Experiment gives LiNbO3 (at 633 nm, r22 (r222), clamped, 2% ZrO2-doped, 298 K) a Pockels coefficient of 2.9 pm/V.
Experiments find that InP (F-43m, at 1208 nm, zincblende, r41) has a Pockels coefficient of 1.5 pm/V.
Experiments find that Sr0.75Ba0.25Nb2O6 (tungsten bronze, r42) has a Pockels coefficient of 42 pm/V.
Experiment gives LiTaO3 (at 633 nm, r42, unclamped (low frequency)) a Pockels coefficient of 22 pm/V.
Experiments find that Bi12GeO20 (r41) has a Pockels coefficient of 3.3 pm/V.
Experiment gives KNbO3 (at 633 nm, r42, unclamped (low frequency)) a Pockels coefficient of 380 pm/V.
Experiment gives KH2PO4 (largest reported component) a Pockels coefficient of 10 pm/V.
Experiment gives Ca3(VO4)2 (R3c, II, trigonal, r22) a Pockels coefficient of -0.7 pm/V.